B (R-3m, β-rhombohedral (R-105)) by measurement -> bulk modulus 185 GPa
Tm (polycrystal, 300 K) by measurement -> bulk modulus 45.1 GPa
Ca3AlSb3 by measurement -> bulk modulus 39.1 GPa
Fe7C3 (powder, ferromagnetic, 300 K) by measurement -> bulk modulus 186 GPa
CaSO4 (anhydrite, adiabatic, 298 K) by measurement -> bulk modulus 54.9 GPa
Gd (P63/mmc, α, close-packed hexagonal, 300 K) by measurement -> bulk modulus 37.9 GPa
Mg3Al2Si3O12 (pyrope, adiabatic, Voigt-Reuss-Hill average, 298 K) by measurement -> bulk modulus 176.6 GPa
Tb (adiabatic, 293 K) by measurement -> bulk modulus 39 GPa
NH4Cl (solid, 190 K) by measurement -> bulk modulus 24.9 GPa
Al2O3 (isothermal) by measurement -> bulk modulus 250.5 GPa
CaCO3 (R-3c, calcite, Reuss value from measured single-crystal elastic constants, 298 K) by measurement -> bulk modulus 73.3 GPa
Ni (298 K) by measurement -> bulk modulus 190.5 GPa
NH4Al(SO4)2(H2O)12 (alum, from single-crystal elastic constants, 298 K) by measurement -> bulk modulus 15.7 GPa
Rh (isothermal, 298 K) by measurement -> bulk modulus 270.4 GPa
TlCl by measurement -> bulk modulus 23.6 GPa
Mg (300 K) by measurement -> bulk modulus 35.3 GPa
Si (Fd-3m, diamond structure) by measurement -> bulk modulus 102 GPa
SiO2 (P42/mnm, stishovite, isothermal) by measurement -> bulk modulus 337 GPa
SiO2 (α-quartz) by measurement -> bulk modulus 37.45 GPa
Al (soft, 99.99% pure) by measurement -> bulk modulus 75 GPa
SiO2 (stishovite, isothermal, Birch-Murnaghan fit, 298 K) by measurement -> bulk modulus 313 GPa
(Y2O3)0.91(ThO2)0.09 (polycrystal, cubic, adiabatic, 298 K) by measurement -> bulk modulus 141.43 GPa
MgO (periclase, isothermal, from compression curve derived from ultrasonic data, 300 K) by measurement -> bulk modulus 160.1 GPa
NaBSi3O8 (reedmergnerite, isothermal, K' fixed at 4) by measurement -> bulk modulus 68.7 GPa